Table 4. Band gap of some solids
Material	$E_g$ (eV)
ZnMoO4	3.22
KMo6S8	0
Tc3Mo	0
Ba2Mo15Se19	0